Values from experiment

| composition | microindentation hardness [GPa], measured |
|---|---|
| ZrSi0.94 (film, orthorhombic ZrSi, sputtered at 0.3 Pa, -500 V bias, compressive stress) | 18 |
| Mn2B (298 K) | 18 |
| OsB2 (298 K) | 28 |
| CdSnAs2 (I-42d, chalcopyrite) | 4 |
| Se (polycrystal, nanocrystalline, 8 nm grains, crystallised from amorphous state) | 0.98 |
| MoSi2 (ceramic) | 12 |
| Os2Si3 (1 N load) | 20 |
| CeB6 (0.3 N load, 298 K) | 31 |
| ThB76 (298 K) | 23 |
| WB | 38 |
| Ge | 7.1 |
| SiO2 | 11 |
| CoO (293 K) | 3.8 |
| B4C (ceramic, before oxidation) | 36 |
| WC | 25 |
| CrN (cubic, 298 K) | 13 |
| InAs | 3.2 |
| NbSi2 | 10 |
| HfSi2 | 9.3 |
| Al2O3 (sapphire) | 20 |
| ZrN (fcc) | 20 |
| Cu (film, electroplated, smallest grain size) | 1.5 |
| AgInTe2 | 1.9 |
| BeO (load 0.49 N) | 9.9 |
| Al (polycrystal, sintered, hot-pressed powder) | 0.28 |
| VO2 (approximate, near the M1-R phase transition temperature) | 6.9 |
| Cu2CdGeTe4 (I-42m, stannite, 300 K) | 2.6 |
| TiC (film, 50 g load, CVD coating on WC-6%Co, CH4 flow 68 cm3/min) | 22 |
| CaB6 (1 N load, 298 K) | 27 |
| ZrB2 (P6/mmm, AlB2 type) | 23 |
| Al8Mg5 (Fd-3m, 1-h long-time hardness, 573 K) | 0.65 |
| Nb0.25Ta0.25Mo0.25W0.25C (ceramic, load 4.9 N) | 22 |